Experimental results

composition	unit cell (measured)
Na3Sc2(PO4)3 (monoclinic, unique axis c, gamma = 127.15 deg)	c = 8.928 Å
LaNiIn (P-62m, Fe2P type)	a = 7.613 Å, c = 4.035 Å
Bi2Sr2CaCu2O8.099 (film, 1.3e+21 carriers per cm³, underdoped; oxygen content inferred from Tc)	c = 30.87 Å
Ag0.9539Ge0.0461 (α solid solution)	a = 4.086 Å
PdF4 (tetragonal cell)	a = 6.585 Å
Cu9BiS6 (Fm-3m, face-centred cubic)	a = 5.563 Å
Ag2S (monoclinic (acanthite))	a = 4.23 Å, b = 6.91 Å, c = 7.87 Å
Cr4B	a = 4.26 Å, b = 7.38 Å, c = 14.71 Å
YbMnO3 (orthorhombic perovskite (high-pressure phase), quenched from high pressure)	a = 5.22 Å
Ni4Al2(OH)12CO3 (powder, hydrotalcite type, hydrated, interlayer water content not stated; aged coprecipitate)	a = 3.02 Å, c = 22.432 Å
Na2Zn2TeO6 (hexagonal)	a = 5.28 Å, c = 11.294 Å
Zn1.5V1.5O4 (Fd-3m, spinel, prepared at 1000 C, cubic)	a = 8.409 Å
NaAl11O17 (beta-alumina, regression of lattice parameter data, value at 0 C, 273 K)	a = 5.61 Å
MnTiTa2O8 (titanowodginite)	a = 9.466 Å, b = 11.431 Å, c = 5.126 Å
Sr3Ir2O7 (orthorhombic Bbca cell)	a = 5.522 Å, b = 5.521 Å, c = 20.917 Å
Nd2S3 (orthorhombic)	a = 7.442 Å, b = 4.029 Å